Values from experiment

Researchers measured Dy (α, hexagonal) and found that its Young's modulus is 61.4 GPa.
Researchers measured Ru (P63/mmc, hcp, approximate, 298 K) and found that its Young's modulus is 454 GPa.
Researchers measured Cu0.735Ni0.265 (25 wt% Ni) and found that its Young's modulus is 147 GPa.
When Mg (hcp) is measured, the Young's modulus is 44.8 GPa.
Researchers measured Mg (maximum over directions, along c) and found that its Young's modulus is 50.41 GPa.
Researchers measured Al (commercial purity 2S) and found that its Young's modulus is 71 GPa.
Researchers measured BeO (ceramic, dense-sintered, 293 K) and found that its Young's modulus is 304.01 GPa.
When MoNbTaW (from compression stress-strain curve, 296 K) is measured, the Young's modulus is 220 GPa.
When Al2O3 (R-3c, ceramic, α (corundum), flexural modulus, 99% Al2O3 ceramic, 773 K) is measured, the Young's modulus is 340 GPa.
Researchers measured W (polycrystal, 293 K) and found that its Young's modulus is 411 GPa.
Researchers measured SiO2 (quartz, 0° X-cut, listed as elastic modulus) and found that its Young's modulus is 77 GPa.
When ZrB2 is measured, the Young's modulus is 470 GPa.